{"formula": "ReOF4 (monoclinic)", "source": "lab-measured", "monoclinic angle β [°]": 114}
{"formula": "Ca2P2O7(H2O)2 (monoclinic)", "source": "lab-measured", "monoclinic angle β [°]": 104.99}
{"formula": "PuBr3(H2O)6 (monoclinic hexahydrate)", "source": "lab-measured", "monoclinic angle β [°]": 92.97}
{"formula": "LiVO3 (monoclinic)", "source": "lab-measured", "monoclinic angle β [°]": 93.33}